Q: What thermal conductivity has been measured for Hf (273 K)?
A: 22 W/(m K).